Measured properties

InP | measured | static permittivity 12.7
BeO (ceramic, at 1 MHz, 99.5% BeO dense ceramic, 298 K) | measured | static permittivity 6.4
BeO (ceramic, beryllia substrate) | measured | static permittivity 6
Bi12GeO20 (point group 23) | measured | static permittivity 38